Values from experiment

- Fe2TeO6 (tetragonal, for Fe): ordered moment (lab-measured) 4.7 μB